Q: What magnetic order has been measured for Sr9La5Cu24O41?
A: antiferromagnetic.

Task: give the experimental result for TmCuSi (P63/mmc, Ni2In type).
Answer: magnetic order ferromagnetic

Q: What magnetic order has been measured for MnCr2O4?
A: ferrimagnetic.

Task: give the experimental result for MnCO3 (canted, weak spontaneous magnetization).
Answer: magnetic order antiferromagnetic

Q: What magnetic order has been measured for FeOOH (goethite (α), with weak superimposed ferromagnetism)?
A: antiferromagnetic.

Task: give the experimental result for FeTe (bicollinear order, wavevector (1/2,1/2)pi).
Answer: magnetic order antiferromagnetic

Q: What magnetic order has been measured for Fe2O3 (R-3c, hematite, below 260 K; weak canted ferromagnet at room temperature)?
A: antiferromagnetic.

Q: What magnetic order has been measured for Co (α, hexagonal)?
A: ferromagnetic.

Task: give the experimental result for Mn2P.
Answer: magnetic order antiferromagnetic

Task: give the experimental result for Fe2O3 (hematite, behaves like a ferrimagnet through lattice imperfections).
Answer: magnetic order antiferromagnetic

Q: What magnetic order has been measured for Cr2BeO4 (cycloidal spiral)?
A: antiferromagnetic.

Task: give the experimental result for LaMnO3 (perovskite, Jahn-Teller distorted).
Answer: magnetic order antiferromagnetic